## NbC
Measured results
superconducting temperature: 12 K